BaMnF4 (three-dimensional ordering) | measured | Néel temperature 25 K
CaCrO3 (orthorhombic perovskite, parasitic ferromagnetism below this temperature) | measured | Néel temperature 90 K